Reported measurements

formula	heat capacity (measured) [J/(mol K)]
Zn (mean over 0 to 100 °C, 273 to 373 K)	24.8
SiO2 (amorphous, fused quartz)	40.2
UN (fcc, 298 K)	47.8
Cu (294.25 K)	25.3
Ru (mean over 0-100 C, 273 to 373 K)	23.7
In (mean over the range, 273 to 373 K)	27.9
KAlSi3O8 (microcline, 295 K)	186
ScF3 (Pm-3m, ReO3 type, 298 K)	83.3